composition	magnetic order (measured)
BaFe2As2 (spin-density wave of Fe moments)	antiferromagnetic
MnBi (low temperature phase, hexagonal)	ferromagnetic
CaCuO2 (infinite-layer)	antiferromagnetic
FeNi3 (ordered cubic)	ferromagnetic
Ni55Fe20Al25 (polycrystal, tetragonal martensite)	ferromagnetic
Ni3B7O13I	antiferromagnetic
FeF3 (P6/mmm, hexagonal tungsten bronze, triangular 120 degree spin structure)	antiferromagnetic
LuFeO3 (perovskite)	antiferromagnetic
IrMn3	antiferromagnetic
Mn3O(SeO3)3 (2 K)	antiferromagnetic
UNAs	antiferromagnetic
NiMnO3 (R-3, ilmenite)	ferrimagnetic
CrCl2	antiferromagnetic
NaFeGe2O6 (powder, monoclinic pyroxene, incommensurate helical modulation of antiferromagnetically coupled pairs, 1.6 K)	antiferromagnetic
LaTiO3 (GdFeO3 type, Gx-type)	antiferromagnetic
CoCl2(H2O)2	antiferromagnetic